compound & method & melting point [K] \\
\hline
Sm (bcc) & experiment & 1368 \\